Reported measurements

[experimental] TiC (Fm-3m, B1 (rock salt), 298 K): formation enthalpy = -183.4 kJ/mol
[experimental] CuCl2 (298 K): formation enthalpy = -206 kJ/mol
[experimental] La2S3 (orthorhombic): formation enthalpy = -1287 kJ/mol
[experimental] MnO2 (pyrolusite, 298 K): formation enthalpy = -520.3 kJ/mol
[experimental] KWF6: formation enthalpy = -2224 kJ/mol
[experimental] TiO2 (298 K): formation enthalpy = -930 kJ/mol
[experimental] C (diamond, 298 K): formation enthalpy = 1.8975 kJ/mol
[experimental] Sm6WO12: formation enthalpy = -6508.6 kJ/mol
[experimental] P4S10 (298 K): formation enthalpy = -364 kJ/mol
[experimental] PuCl3 (hexagonal, 298 K): formation enthalpy = -962.3 kJ/mol
[experimental] GeP (298 K): formation enthalpy = -27.2 kJ/mol
[experimental] CaMg(CO3)2 (298.15 K): formation enthalpy = -2326.3 kJ/mol
[experimental] TiC (Fm-3m, NaCl type, 298 K): formation enthalpy = -184.5 kJ/mol
[experimental] ZnBr2 (298 K): formation enthalpy = -326.9 kJ/mol
[experimental] Ag2S (P21/c, acanthite, 298 K): formation enthalpy = -32.6 kJ/mol
[experimental] Fe3C (orthorhombic): formation enthalpy = 24 kJ/mol